Values from experiment

Task: give the experimental result for Co2MnSi (film, Heusler, epitaxial film).
Answer: saturation moment per atom 1.25 μB